composition & method & band gap [eV] \\
\hline
CdTe (film, polycrystalline film) & experiment & 1.4 \\
Ga0.32In0.68P (direct, absorption, 300 K) & experiment & 1.6 \\
Cu2O & experiment & 2.2 \\
TiO2 & experiment & 3.0 \\
BP (F-43m, zincblende, indirect, 298 K) & experiment & 2.1 \\
AlAs (F-43m, zinc blende) & experiment & 2.1 \\
LiGaO2 (β) & experiment & 5.6 \\
C (Fd-3m, diamond, natural type IIa) & experiment & 5.5 \\
Ag2SnSe3 (thermal gap, transport) & experiment & 0.7 \\
NiO (from high-temperature measurements, conductivity and photoconductivity) & experiment & 3.7 \\
SnS (amorphous, film, indirect, n-type, chemical bath deposited) & experiment & 1.5 \\
Bi2GaNbO7 & experiment & 2.8 \\
ZnTe (zincblende, direct, T up to about 10 K, 10 K) & experiment & 2.4 \\
Si (Fd-3m, diamond, indirect) & experiment & 1.1 \\
GaAs (Varshni fit value at 0 K, 0 K) & experiment & 1.5 \\
BiOBr (P4/nmm, matlockite, indirect) & experiment & 2.6 \\